Measured properties

In the laboratory, Na (at 632.8 nm) shows a refractive index of 0.05. In the laboratory, CaSiO3 (at 589 nm, wollastonite, natural near-ideal sample, least principal value) shows a refractive index of 1.6. According to lab measurements, Cu (at 589 nm, 300 K) has a refractive index of 0.47. According to lab measurements, CuAl(SO4)2Cl(H2O)14 (P-1, at 589 nm, aubertite, greatest principal value) has a refractive index of 1.5. In the laboratory, BaAl2O4(H2O)4 (at 589 nm, middle principal value) shows a refractive index of 1.6. According to lab measurements, Si (at 354 nm, 298 K) has a refractive index of 5.6. According to lab measurements, BeMg(AlO2)4 (at 589 nm, middle principal value) has a refractive index of 1.7. According to lab measurements, BeAlSiO4(OH) (at 589 nm, euclase, mean of highest and lowest indices) has a refractive index of 1.7. According to lab measurements, SiO2 (amorphous, film, at 546 nm, thermal oxide, high-pressure steam) has a refractive index of 1.5. According to lab measurements, Ag (film, at 550 nm) has a refractive index of 0.05. According to lab measurements, InP (optical region) has a refractive index of 3.1. In the laboratory, C (film, diamond, visible) shows a refractive index of 2.4. In the laboratory, Lu2SiO5 (C2/c, mean index) shows a refractive index of 1.8. According to lab measurements, CaSiO3 (β, wollastonite) has a refractive index of 1.6. According to lab measurements, SiO2 (amorphous, at 589 nm, flame-fused quartz (type II)) has a refractive index of 1.5. According to lab measurements, Ca3Ti2O7 (at 589 nm, along c) has a refractive index of 2.2. In the laboratory, ZnTe (film, at 1000 nm) shows a refractive index of 2.8. In the laboratory, KHSO4 (at 589 nm, mercallite, middle principal value) shows a refractive index of 1.5. According to lab measurements, CaAlB3O7 (at 589 nm, johachidolite, middle principal value) has a refractive index of 1.7. In the laboratory, Nd2(SO4)3(H2O)8 (at 589 nm, middle principal value) shows a refractive index of 1.6. According to lab measurements, NaCl (halite, visible, relative to air) has a refractive index of 1.5. According to lab measurements, AlN (film, at 550 nm, sputtered at 80% nitrogen, 298 K) has a refractive index of 2. In the laboratory, Ca2(UO2)3(PO4)2(OH)4(H2O)4 (Pbca, at 589 nm, phurcalite, greatest principal value) shows a refractive index of 1.7. In the laboratory, TiO2 (at 488 nm, in the basal plane) shows a refractive index of 2.8.